composition	density (experimental) [g/cm³]
NaTi2Al5O12 (Pbam, X-ray density)	3.6
LiGaSiS4 (monoclinic, from X-ray cell)	2.6
Sb2S3 (Pnma, stibnite, 298 K)	4.6
SiO (pellets from heated, compressed Si and SiO2 mixture, 300 K)	2.1
Cr (electrolytic chromium, 99.9%)	7.2
Dy3Fe27.9V1.1H3.9 (C2/m, powder)	8
U (293 K)	19
NaAl3Si3O10(OH)2 (paragonite)	2.7
K1.46Sn3.09Bi7.45Se15 (monoclinic, calculated from X-ray cell)	6.7
La3Nb0.5Ga5.3Al0.2O14 (P321, langasite type, 298 K)	5.9
BaCo0.5W0.5O3 (perovskite, from unit-cell volume)	7.7
Cr2B (orthorhombic, theoretical density)	6.6
Sr3Sn2S7 (orthorhombic)	4.3
Pt (cubic)	21
Na3Bi (P63/mmc, hexagonal, calculated (X-ray) density)	3.7
K2SiF6	2.7
Np (β)	19
Cu(UO2)2(PO4)2(H2O)12 (torbernite)	3.2
SiC (polycrystal, CVD material)	3.2
Al2Si4N6O2 (β, calculated from lattice parameters)	3.1
Al (99+% purity, specific gravity)	2.7
RbTiOAsO4	4
NaI(H2O)2 (P-1, directly measured density)	2.5
SiO2 (quartz, pigment, specific gravity)	2.7